NdBa2Cu3O6.13 (powder, Nd sublattice ordering, approximate) was studied experimentally, and its Néel temperature equals 1.8 K.

As measured, GdIn3 is found to have a Néel temperature of 45 K.

HoMn0.3Cr0.7O3 (Pnma, orthorhombic GdFeO3 type, upper of two Néel temperatures (Mn/Cr and Ho moments order separately)) was studied experimentally, and its Néel temperature equals 126 K.

As measured, Sr2MnO4 (K2NiF4 type) is found to have a Néel temperature of 170 K.

NH4FeF3 was studied experimentally, and its Néel temperature equals 98 K.

As measured, CeRh2Si2 (upper of two antiferromagnetic transitions) is found to have a Néel temperature of 36 K.

UNiSn (powder) was studied experimentally, and its Néel temperature equals 45 K.

CuF2(H2O)2 was studied experimentally, and its Néel temperature equals 11 K.

As measured, MnS2 (Pa-3, pyrite, C2) is found to have a Néel temperature of 48 K.

BaMnF4 (onset of three-dimensional long-range order) was studied experimentally, and its Néel temperature equals 25 K.

As measured, ErAl3 is found to have a Néel temperature of 5 K.

Sm0.1Ca0.9MnO3 (Pnma, ceramic, orthorhombic perovskite, G-type AFM with coexisting ferromagnetic component) was studied experimentally, and its Néel temperature equals 115 K.